Measured properties

formula	piezoelectric coefficient e14 (measured) [C/m²]
GaSb (F-43m, zincblende, 300 K)	0.126
KH2PO4 (tetragonal)	0.0172